Laboratory data

As measured, GaP (acceptor, for Ge) is found to have a defect level above the valence band of 0.265 eV.

As measured, InP (acceptor, neutral Co/Co2+, for Co) is found to have a defect level above the valence band of 0.24 eV.

As measured, Si (ion-implanted at Si-SiO2 interface, for Cu) is found to have a defect level above the valence band of 0.4 eV.

Si (donor-acceptor pair, for substitutional Pt-interstitial Pt pair) was studied experimentally, and its defect level above the valence band equals 0.43 eV.

As measured, GaP (F-43m, zincblende, acceptor, for Co) is found to have a defect level above the valence band of 0.41 eV.

ZnO (acceptor, approximate, from donor-acceptor pair recombination, for Na) was studied experimentally, and its defect level above the valence band equals 0.3 eV.

As measured, PbS (acceptor, approximate, for Pb vacancy) is found to have a defect level above the valence band of 0.01 eV.

As measured, InP (for Mn) is found to have a defect level above the valence band of 0.21 eV.

SiC (film, 4H, boron-related deep hole trap, for B) was studied experimentally, and its defect level above the valence band equals 0.6 eV.

As measured, GaAs (acceptor, for Cu) is found to have a defect level above the valence band of 0.41 eV.

Cu2O (cuprite, acceptor, approximate, for Cu vacancy) was studied experimentally, and its defect level above the valence band equals 0.3 eV.

GaP (donor, for O) was studied experimentally, and its defect level above the valence band equals 1.4515 eV.